Experimental results

formula & method & density [g/cm³] \\
\hline
Ag2Te (P21/m, monoclinic) & experiment & 8.5 \\
HoB6 (X-ray density, nominal MB6) & experiment & 5.6 \\
NaAlSi3O8 (low albite (triclinic, ordered), 293 K) & experiment & 2.6 \\
KAl(MoO4)2 (P-3m1) & experiment & 3.4 \\
TiO1.12 (NaCl-related) & experiment & 4.9 \\
Al6Si2O13 (mullite, theoretical (fully dense) density) & experiment & 3.2 \\
CuCl2(NH4Cl)2(H2O)2 (tetragonal) & experiment & 2 \\
Al2O3 (R-3c, ceramic, corundum, sintered corundum) & experiment & 3.9 \\